{"formula": "Nb2O5 (orthorhombic, 298 K)", "source": "experimental", "formation enthalpy [kJ/mol]": -1900}
{"formula": "UO2.86(H2O)1.5 (298.15 K)", "source": "experimental", "formation enthalpy [kJ/mol]": -1670}
{"formula": "CoAs (modderite, 298.15 K)", "source": "experimental", "formation enthalpy [kJ/mol]": -51}
{"formula": "HfC", "source": "experimental", "formation enthalpy [kJ/mol]": -219}